Reported measurements

composition, source, superconducting temperature [K]
ZrN (cubic), experimental, 8.9
YB2C2, experimental, 3.6
"Hg0.06Sn0.94 (HgSn6 intermediate phase, 3.88 valence electrons per atom)", experimental, 5.1
Tl2Ba2Ca2Cu3O10 (Tl-2223), experimental, 128
"La3Se4 (I-43d, Th3P4 type)", experimental, 7.6
"PbSr2CuO5 (film, Pb-1201, excess oxygen doped, ozone-cooled epitaxial film)", experimental, 40.2
"MoC (Fm-3m, B1, carbon-deficient MoC(1-x), splat-cooled)", experimental, 14.3
"YBa2Cu3O7 (onset, approximate, oxygen-rich with oxygen deficiency below 0.2)", experimental, 92
"ZrN (Fm-3m, B1, NaCl type)", experimental, 10.7
"Nb0.79Si0.21 (Pm-3n, film, A15, metastable, electron-beam evaporated)", experimental, 9
"YBa2Cu3O7 (film, onset, undoped film on SrTiO3, contains some Y2O3)", experimental, 92.3
"Ca10Ir4As8(Fe1.93Ir0.07As2)5 (P4/n, tetragonal 10-4-8, Ir content x = 0.07-0.08 in Fe2-xIrx)", experimental, 16